The conduction band of NiNb2O6 lies 2.2 eV above its valence band.

For NiTi, the band gap is zero.